The band gap in Tl4GeS4 amounts to 2.1 eV.

With a band gap of approximately 3.63 eV, Ba3S(GeOS3) is a wide-gap material.